[measured] NpCo2 (Fd-3m, cubic Laves phase (MgCu2 type), for Np): ordered moment = 0.5 μB
[measured] NaMnF4 (for Mn): ordered moment = 3.5 μB